Measured properties

Measurements on Mn3Cu0.5Si0.15Ge0.35N (antiperovskite, mean, room to liquid nitrogen temperature, 77 to 298 K) yield a linear thermal expansion coefficient of 1.65 10⁻⁶/K. Measurements on Mo2C (β, L'3) yield a linear thermal expansion coefficient of 7.8 10⁻⁶/K. By experiment, one obtains for La3S4 a linear thermal expansion coefficient of 11.4 10⁻⁶/K. Measurements on Be (mean over range, 298 to 573 K) yield a linear thermal expansion coefficient of 14.5 10⁻⁶/K. By experiment, one obtains for SrTiO3 (Pm-3m, cubic perovskite) a linear thermal expansion coefficient of 10 10⁻⁶/K. By experiment, one obtains for (ZrO2)0.97(Y2O3)0.03 (P42/nmc, tetragonal, along c, 298 to 1073 K) a linear thermal expansion coefficient of 11.61 10⁻⁶/K. By experiment, one obtains for Be (along a, 800 K) a linear thermal expansion coefficient of 20.6 10⁻⁶/K. Measurements on Ga (along c, 293 K) yield a linear thermal expansion coefficient of 31 10⁻⁶/K. Measurements on Al (120 K) yield a linear thermal expansion coefficient of 14.553 10⁻⁶/K. Measurements on SiC (ceramic, sintered, Kyocera SC-201, 773 K) yield a linear thermal expansion coefficient of 3.7 10⁻⁶/K. Measurements on YLiF4 (tetragonal, along c, 300 K) yield a linear thermal expansion coefficient of 8 10⁻⁶/K. By experiment, one obtains for Co (Fm-3m, polycrystal, β (fcc), β-phase retained at room temperature, 293 K) a linear thermal expansion coefficient of 12.3 10⁻⁶/K. By experiment, one obtains for ZnS (β (cubic)) a linear thermal expansion coefficient of 6.12 10⁻⁶/K. Measurements on CaCO3 (R-3c, calcite, along c, 313 K) yield a linear thermal expansion coefficient of 26.21 10⁻⁶/K. By experiment, one obtains for CrSi (cubic) a linear thermal expansion coefficient of 11.3 10⁻⁶/K. Measurements on CsI (powder, 295 to 309 K) yield a linear thermal expansion coefficient of 48.6 10⁻⁶/K. By experiment, one obtains for Hg (solid, 195 to 235 K) a linear thermal expansion coefficient of 41 10⁻⁶/K. By experiment, one obtains for NaAlSi3O8 (in the basal plane) a linear thermal expansion coefficient of 4 10⁻⁶/K. By experiment, one obtains for SiC (300 K) a linear thermal expansion coefficient of 2.8 10⁻⁶/K. By experiment, one obtains for Hf (mean over range, 293 to 373 K) a linear thermal expansion coefficient of 6.6 10⁻⁶/K. Measurements on Pb (fcc, 293 to 573 K) yield a linear thermal expansion coefficient of 31.3 10⁻⁶/K. By experiment, one obtains for BN (ceramic, pressed ceramic, specific gravity 2.09-2.18, along parallel to pressing direction, 298 to 1273 K) a linear thermal expansion coefficient of 4.19 10⁻⁶/K. By experiment, one obtains for Al (commercial purity, 273 to 373 K) a linear thermal expansion coefficient of 22.2 10⁻⁶/K. Measurements on Mg2Sn (293 K) yield a linear thermal expansion coefficient of 15 10⁻⁶/K.